composition	Debye temperature (measured) [K]
Sb (R-3m, rhombohedral, 0 K)	211